Reported measurements

Researchers measured Na2WO4 (orthorhombic) and found that its melting point is 971 K.
Researchers measured TiO (cubic) and found that its melting point is 2053 K.
When Ho (hcp) is measured, the melting point is 1757 K.
When Ta2C is measured, the melting point is 3602 K.
When B (R-3m, β-B) is measured, the melting point is 2348 K.
Researchers measured U0.8Pu0.2O2 and found that its melting point is 3083 K.
Researchers measured Na and found that its melting point is 370.5 K.
When Na3Sb is measured, the melting point is 1132 K.
Researchers measured CdSe and found that its melting point is 1528 K.
Researchers measured Cu2S and found that its melting point is 1400 K.
Researchers measured SrAl4O7 (monoclinic, approximate) and found that its melting point is 2045 K.
Researchers measured Cu (99.9% tough pitch copper) and found that its melting point is 1356 K.